Laboratory data

By experiment, one obtains for VC0.865 (powder, V8C7 ordered cubic) a unit cell of a = 8.331 Å. By experiment, one obtains for CaS (cF8) a unit cell of a = 5.68 Å. Measurements on TiSe2 (octahedral) yield a unit cell of a = 3.535 Å, c = 6.004 Å. Measurements on CaCu3Ti4O12 (Im-3, ceramic) yield a unit cell of a = 7.391 Å. Measurements on (NH4)3GaF6 (Fm-3m, cubic Fm-3m) yield a unit cell of a = 9.038 Å. Measurements on Ca0.15Fe0.85SiO3 (clinopyroxene) yield a unit cell of a = 9.779 Å, b = 9.088 Å, c = 5.258 Å. By experiment, one obtains for AgInS2 (I-42d, chalcopyrite) a unit cell of a = 5.836 Å, c = 11.179 Å. Measurements on CoHg(CNS)4 (I-4) yield a unit cell of a = 11.11 Å, c = 4.38 Å. Measurements on Na4SnSe4(H2O)16 (monoclinic) yield a unit cell of a = 8.673 Å, b = 16.563 Å, c = 8.647 Å. By experiment, one obtains for CoSb3 (skutterudite, 298 K) a unit cell of a = 9.039 Å. Measurements on AgIn2 (I4/mcm, CuAl2 type) yield a unit cell of a = 6.883 Å, c = 5.615 Å. By experiment, one obtains for Fe0.7Co0.3 (Im-3m, bcc) a unit cell of a = 2.86 Å. By experiment, one obtains for Ca1.5Pr0.5MnO4 (tetragonal) a unit cell of a = 3.796 Å, c = 11.84 Å. Measurements on In4Te3 (In4Se3 type) yield a unit cell of a = 15.55 Å, b = 12.7 Å, c = 4.46 Å. By experiment, one obtains for MgRh0.5Fe1.5O4 (Fd-3m, polycrystal, spinel) a unit cell of a = 8.408 Å. Measurements on Ba8.01Ga15.80In0.10Sn30.1 (I-43m, 3.1e+19 carriers per cm³, type-VIII clathrate, n-type, 300 K) yield a unit cell of a = 11.607 Å. By experiment, one obtains for UInPt (P-62m, Fe2P type) a unit cell of a = 7.405 Å. By experiment, one obtains for KCu4S3 (P4/mmm, KCu4S3 type) a unit cell of a = 3.899 Å, c = 9.262 Å. Measurements on La0.5Sr0.5MnO3 (R-3c, powder, rhombohedral perovskite) yield a unit cell of a = 5.457 Å, c = 13.365 Å. Measurements on NiBr2 (R-3m, CdCl2 type) yield a unit cell of a = 3.708 Å. Measurements on Cu4Al3 (ζ, monoclinic, 42-43 at.% Al) yield a unit cell of a = 7.06 Å, b = 4.04 Å, c = 10 Å. Measurements on Th2Cu (I4/mcm, powder, CuAl2 type (C16)) yield a unit cell of a = 7.28 Å. Measurements on CaSnO3 (GdFeO3-type perovskite, ambient conditions) yield a unit cell of a = 5.514 Å, b = 5.663 Å, c = 7.882 Å. Measurements on WO3 (monoclinic) yield a unit cell of a = 7.297 Å, b = 7.539 Å, c = 7.688 Å. Measurements on PrSi2 (α, α-YSi2 type) yield a unit cell of a = 4.23 Å, b = 4.2 Å, c = 13.68 Å. By experiment, one obtains for NaZnF3 (tetragonal perovskite) a unit cell of a = 7.76 Å. By experiment, one obtains for Al2Si2O5(OH)4 (powder, kaolinite, natural mineral in iron ore) a unit cell of a = 5.21 Å, b = 8.92 Å, c = 7.38 Å. By experiment, one obtains for TlBa2NdCu2O7 (1212) a unit cell of a = 3.91 Å, c = 12.492 Å. By experiment, one obtains for Fe0.6667Cr1.3333O3 (powder, γ (cubic), oxidised from 80 nm spinel) a unit cell of a = 8.262 Å. Measurements on K3NaFeCl6 (R-3c, rinneite) yield a unit cell of a = 11.9 Å, c = 13.91 Å. Measurements on (Mn0.8Fe0.2)23Si39 (P-4n2, 298 K) yield a unit cell of a = 5.496 Å, c = 99.797 Å. Measurements on AgUF6 (tetragonal) yield a unit cell of a = 5.42 Å, c = 7.95 Å.